Experiments find that Mg2SiO4 (MgO buffered, all directions together, for Si, 1523 to 1793 K) has an activation energy of diffusion of 3.3 eV.
Experiment gives TlCl (for Cl, 313 to 384 K) an activation energy of diffusion of 0.73 eV.
Experiments find that Se (for Se, along c, 415 to 488 K) has an activation energy of diffusion of 1.2 eV.
Experiments find that H2O (ice, self-diffusion, for H2O) has an activation energy of diffusion of 0.68 eV.
Experiment gives InSb (for Zn, 628 to 728 K) an activation energy of diffusion of 1.5 eV.
Experiments find that Ag (self-diffusion, effective value from straight-line fit over whole temperature range, for Ag) has an activation energy of diffusion of 1.9 eV.
Experiments find that Zn (for Zn) has an activation energy of diffusion of 0.95 eV.
Experiments find that Ti (Im-3m, β, above about 1200 C, for Sn) has an activation energy of diffusion of 3 eV.
Experiment gives Ni (mono-vacancy contribution, from analysis of several experimental data sets, for Ni) an activation energy of diffusion of 2.9 eV.
Experiment gives ZnTe (for In, 1373 to 1573 K) an activation energy of diffusion of 2 eV.
Experiments find that Fe (Im-3m, α (bcc), ferromagnetic, for Fe) has an activation energy of diffusion of 3 eV.
Experiment gives LiNbO3 (for H) an activation energy of diffusion of 1.2 eV.